LaSi10 is a metal, with no forbidden gap.

Zr2Si is metallic, so its forbidden gap is 0 eV.